{"formula": "ZnMnW2O8 (ceramic, at microwave frequency)", "source": "experimental", "static permittivity": 13.7}
{"formula": "Pb(Zn0.3333Nb0.6667)0.93Ti0.07O3 (along [001] poling axis, constant stress, multidomain, along [001], 298 K)", "source": "experimental", "static permittivity": 5622}
{"formula": "Bi3.2Nd0.8Ti3O12 (film, bismuth-layered perovskite, polycrystalline film annealed at 650 C)", "source": "experimental", "static permittivity": 280}
{"formula": "PbZr0.25Ti0.75O3 (film, sputtered, (111) textured, on Pt/Si)", "source": "experimental", "static permittivity": 300}
{"formula": "HfO2 (film, monoclinic)", "source": "experimental", "static permittivity": 18}
{"formula": "TiO2 (P42/mnm, rutile, natural mineral sample, along c)", "source": "experimental", "static permittivity": 170}
{"formula": "PbZr0.5Ti0.5O3 (ceramic, bulk ceramic)", "source": "experimental", "static permittivity": 625}
{"formula": "BaTiO3 (tetragonal perovskite, unclamped, in the basal plane)", "source": "experimental", "static permittivity": 3000}
{"formula": "SiO2 (quartz, Y-cut, free, along Y axis)", "source": "experimental", "static permittivity": 4.6}
{"formula": "Ba3.2Pb2.133Nd8.444Ti18O54 (ceramic, microwave frequency)", "source": "experimental", "static permittivity": 87}
{"formula": "RbBr (298 K)", "source": "experimental", "static permittivity": 4.86}
{"formula": "NH4H2PO4 (clamped (constant strain), along c)", "source": "experimental", "static permittivity": 15}
{"formula": "K0.95Li0.05Ta0.56Nb0.44O3 (unpoled multidomain, cooling run, loss tangent 0.074, 298 K)", "source": "experimental", "static permittivity": 7270}
{"formula": "Sr3Ce2Ti6O19 (ceramic, at microwave (GHz) frequency)", "source": "experimental", "static permittivity": 123}
{"formula": "Ba0.75Sr0.25TiO3 (ceramic, at 10 kHz, 298 K)", "source": "experimental", "static permittivity": 4090}
{"formula": "NH4H2PO4 (paraelectric, point group -42m, unclamped (constant stress), in the basal plane)", "source": "experimental", "static permittivity": 56}
{"formula": "AgGaSe2 (unclamped, along c)", "source": "experimental", "static permittivity": 12}
{"formula": "CuCl (cubic, clamped)", "source": "experimental", "static permittivity": 8.4}
{"formula": "Bi4Ti3O12 (298 K)", "source": "experimental", "static permittivity": 180}
{"formula": "AgCl (at 30 MHz, compact solid)", "source": "experimental", "static permittivity": 11.2}
{"formula": "GaAs (at 1 MHz, 298 K)", "source": "experimental", "static permittivity": 13.2}
{"formula": "SiO (amorphous)", "source": "experimental", "static permittivity": 5}
{"formula": "BaTi0.95Co0.05O3 (ceramic, microwave frequency, oxygen deficient)", "source": "experimental", "static permittivity": 74}
{"formula": "Be3Al2Si6O18 (beryl, 1 s charging time, strongly time-dependent, in the basal plane)", "source": "experimental", "static permittivity": 7.58}